Laboratory data

formula, source, standard entropy [cal/(mol K)]
SrHPO4, experimental, 31.2
"Ni0.4667Se0.5333 (S minus S0, zero-point entropy excluded, 298.15 K)", experimental, 8.608
CsBr (298.15 K), experimental, 27.1
UGe2 (298 K), experimental, 31.2
Sb (298 K), experimental, 10.9
Cu2SO4 (298 K), experimental, 43.6
"Li2SO4 (β, 298 K)", experimental, 27.3
KMnO4 (298 K), experimental, 41